Laboratory data

Measurements on Mo68Si32 (amorphous, film, sputtered or evaporated) yield a superconducting temperature of 6.7 K.

Measurements on W (fixed-point device reference value) yield a superconducting temperature of 0.015 K.